Reported measurements

Experiments find that GaAs (film, 2e+15 carriers per cm³, epitaxial MBE film, 300 K) has an electron mobility of 7500 cm²/(V s).

Experiments find that Hg0.783Cd0.217Te (film, 1.3e+15 carriers per cm³, n-type, In-doped MBE layer; temperature not stated for mobility (lifetime quoted at 80 K)) has an electron mobility of 160000 cm²/(V s).

Experiment gives Si (As-implanted n-type layer, depth-integrated, peak As 5.9e19 cm-3, rapid annealed, Hall) an electron mobility of 68 cm²/(V s).

Experiments find that GaN (β, relatively pure samples, Hall, 300 K) has an electron mobility of 760 cm²/(V s).

Experiments find that SnO2 (film, 1.6e+19 carriers per cm³, sputtered in 4% O2/Ar, Hall) has an electron mobility of 9.3 cm²/(V s).

Experiment gives Fe0.9975Ir0.0025Si2 (Cmce, polycrystal, 5.3e+19 carriers per cm³, β, n-type, sintered, about 95% dense, Hall, 300 K) an electron mobility of 0.14 cm²/(V s).

Experiment gives CdTe (film, device-grade material) an electron mobility of 800 cm²/(V s).

Experiments find that C (Fd-3m, diamond, lightly doped, 298 K) has an electron mobility of 2200 cm²/(V s).